Values from experiment

compound & method & refractive index \\
\hline
KMgCl3(H2O)6 (at 589 nm, least principal value) & experiment & 1.4665 \\
K3Na(UO2)(CO3)3(H2O) (P-62c, at 589 nm, grimselite, along c) & experiment & 1.48 \\
ZnS (F-43m, at 440 nm, sphalerite, synthetic) & experiment & 2.488 \\
NaCl (at 589.3 nm, cubic, 298 K) & experiment & 1.5443 \\
K2Mg(SO4)2(H2O)6 (P21/c, at 589 nm, picromerite, middle principal value) & experiment & 1.462 \\
Ca4Si3O9(OH)2 (at 589 nm, foshagite, least principal value) & experiment & 1.594 \\
AgGaS2 (at 633 nm, tetragonal (-42m), along c) & experiment & 2.5 \\
Pt(NH3)2(NO2)2Br(OH) (isomer with NH3 trans to NO2, middle principal value) & experiment & 1.823 \\
Al2SiO4F2 (at 589 nm, topaz, white and blue topaz, greatest principal value) & experiment & 1.62 \\
Li4SiO4 (at 589 nm, middle principal value) & experiment & 1.6 \\
Cr2O3 (film, at 564 nm) & experiment & 2.185 \\
CsTm(SO4)2(H2O)4 (P21/c, at 435 nm, middle principal value) & experiment & 1.552 \\
Si (at 1350 nm) & experiment & 3.49 \\
CsI (at 1529 nm, 297 K) & experiment & 1.7488 \\
VSi2 (P6222, at 590.4 nm, C40, along c) & experiment & 3.561 \\
Co3(AsO4)2(H2O)8 (C2/m, at 589 nm, erythrite, greatest principal value) & experiment & 1.699 \\
LiMnPO4 (at 589 nm, greatest principal value) & experiment & 1.673 \\
Li2SO4(H2O) (at 404.7 nm, least principal value, 298 K) & experiment & 1.4722 \\
PbAl2(CO3)2(OH)4(H2O) (Pnma, at 589 nm, dundasite, least principal value) & experiment & 1.603 \\
PbCO3 (at 589 nm, cerussite, mean over polarisations) & experiment & 1.98 \\
MnZn2SiO4(OH)2 (P21/c, at 589 nm, hodgkinsonite, greatest principal value) & experiment & 1.746 \\
Mg5(BO3)Cl2(OH)5(H2O)4 (at 589 nm, shabynite, greatest principal value) & experiment & 1.577 \\
NaNd(SO4)2(H2O) (at 589 nm, greatest principal value) & experiment & 1.62 \\
TeO2 (at 633 nm, paratellurite, in the basal plane) & experiment & 2.26 \\
MnO(OH) (at 671 nm, manganite, greatest principal value) & experiment & 2.53 \\
SiO2 (at 589 nm, low tridymite (orthorhombic), middle principal value) & experiment & 1.469 \\
Mg3Si2O5(OH)4 (at 589 nm, antigorite, natural mineral (bastite), greatest principal value) & experiment & 1.571 \\
Mg6Fe2CO3(OH)16(H2O)4 (at 589 nm, sjogrenite, in the basal plane) & experiment & 1.573 \\
SrTiO3 (at 400 nm) & experiment & 2.6639 \\
Hg2Cl2 (at 589 nm, in the basal plane) & experiment & 1.974 \\
MgAl2O4 (Fd-3m, at 589 nm, spinel) & experiment & 1.724 \\
SrTiO3 (average over directions) & experiment & 2.49 \\